Q: What refractive index has been measured for Ca(H2PO4)2 (at 589 nm, triclinic, middle principal value)?
A: 1.6.

Task: give the experimental result for TiO2 (P42/mnm, rutile, average).
Answer: refractive index 2.7

Q: What refractive index has been measured for Li2SO4(H2O) (at 587.6 nm, middle principal value, 298 K)?
A: 1.5.

Q: What refractive index has been measured for Al2O3 (at 5800 nm, sapphire, birefringent)?
A: 1.6.

Task: give the experimental result for CuFe(SO4)2(OH)(H2O)4 (P21/m, at 589 nm, guildite, middle principal value).
Answer: refractive index 1.6

Task: give the experimental result for NaAlSi3O8 (at 589 nm, high-temperature albite, synthetic, least principal value).
Answer: refractive index 1.5

Q: What refractive index has been measured for TiO2 (I41/amd, at 535 nm, anatase, along c)?
A: 2.5.

Q: What refractive index has been measured for In2O3 (at 589 nm, cubic)?
A: 2.1.

Q: What refractive index has been measured for Na2BeSi2O6 (at 589 nm, chkalovite, middle principal value)?
A: 1.5.

Q: What refractive index has been measured for Mn(OH)2 (at 589 nm, along c)?
A: 1.7.

Task: give the experimental result for Mg3F2SiO4 (at 589 nm, greatest principal value).
Answer: refractive index 1.6

Task: give the experimental result for BaSO4 (Pnma, at 480 nm, baryte, greatest principal value, 292 K).
Answer: refractive index 1.7

Task: give the experimental result for Ge33S67 (amorphous, film, at 632.8 nm, after halogen lamp exposure).
Answer: refractive index 2.1

Task: give the experimental result for ZnO (at 589 nm, zincite, in the basal plane).
Answer: refractive index 2

Task: give the experimental result for KBr (at 340 nm, 293 K).
Answer: refractive index 1.6

Task: give the experimental result for V2O5 (film, at 600 nm, sol-gel, sol synthesized at 55 °C, annealed 320 °C).
Answer: refractive index 1.9

Task: give the experimental result for SiO2 (amorphous, at 7936.5 nm, vitreous silica).
Answer: refractive index 0.38

Q: What refractive index has been measured for SiO2 (at 589 nm, tridymite, synthetic, orthorhombic, least principal value)?
A: 1.5.

Task: give the experimental result for Al4C3 (at 589 nm, hexagonal).
Answer: refractive index 2.7

Q: What refractive index has been measured for Ca5(SiO4)2CO3 (at 589 nm, spurrite)?
A: 1.7.

Task: give the experimental result for Ca5(PO4)3Cl (at 589 nm, chlorapatite, along c).
Answer: refractive index 1.7

Q: What refractive index has been measured for CaBi2O2(CO3)2 (at 589 nm, beyerite, in the basal plane)?
A: 2.1.

Task: give the experimental result for ZnO (at 589 nm, zincite).
Answer: refractive index 2

Q: What refractive index has been measured for Pb3(PO4)2 (at 589 nm, in the basal plane)?
A: 2.